Laboratory data

LiCuVO4 (onset of incommensurate planar spiral order, zero field) by measurement -> Néel temperature 2.3 K
Fe(OH)2 (P-3m1, CdI2 type) by measurement -> Néel temperature 34 K
PrBa2Cu2.88Ga0.12O6.9 (Pr sublattice ordering) by measurement -> Néel temperature 14 K
Sr2NiWO6 (B-site ordered perovskite) by measurement -> Néel temperature 54 K